[experimental] NaNO2 (at 435.8 nm, least principal value): refractive index = 1.3531
[experimental] CuGaSe2 (at 780 nm, along c): refractive index = 3.0093